Experiment gives Ga2PbGeS6 (orthorhombic) a unit cell of a = 45.181 Å. Experiment gives Zn2Te3O8 (monoclinic) a unit cell of a = 12.71 Å, b = 5.21 Å, c = 11.82 Å.